Reported measurements

[experimental] GaN ((0001) face, n-type, some C and O residue, 298 K): electron affinity = 3.3 eV
[experimental] KCl: electron affinity = 0.413 eV
[experimental] Ge (300 K): electron affinity = 4.05 eV
[experimental] NiO: electron affinity = 1.8 eV
[experimental] GaP (zincblende, 300 K): electron affinity = 4 eV
[experimental] C (Fd-3m, (111) face, diamond, hydrogen-terminated (1x1) surface, approximate): electron affinity = -0.7 eV
[experimental] C60 (fullerite): electron affinity = 3.6 eV
[experimental] InSb: electron affinity = 4.6 eV
[experimental] Si0.8N0.2 (amorphous, film, hydrogenated): electron affinity = 3.9 eV
[experimental] C (Fd-3m, (100) face, diamond, oxygen-terminated surface): electron affinity = 1.5 eV
[experimental] TiO2 (film): electron affinity = 4.3 eV
[experimental] GaAs (F-43m, zincblende, 300 K): electron affinity = 4.1 eV
[experimental] SrTiO3 (conduction band minimum relative to vacuum): electron affinity = 3.65 eV
[experimental] SiO2 (amorphous, film, thermally grown, approximate): electron affinity = 0.95 eV